Reported measurements

composition, source, melting point [°C]
PbSe (congruent), measured, 1084
Pd2As (incongruent (peritectic)), measured, 728
Lu2O3 (Cr-doped), measured, 2400
"Pu (ε, bcc)", measured, 640
"MgAl2O4 (spinel, congruent)", measured, 2135
TiN, measured, 3200
O (solid), measured, -218.2
WC (incongruent), measured, 2780